compound & method & elastic constant C11 [GPa] \\
\hline
Ta (Im-3m, bcc) & experiment & 263.9 \\
RbAl(SO4)2(H2O)12 (alum) & experiment & 25.35 \\
NaCl (Fm-3m, NaCl type, 300 K) & experiment & 49.36 \\
FeS2 & experiment & 379 \\